{"formula": "Eu2O3 (Ia-3, cubic, Mn2O3 type)", "source": "measured", "density [kg/m³]": 7422}
{"formula": "KH2PO4 (tetragonal, 298 K)", "source": "measured", "density [kg/m³]": 2338}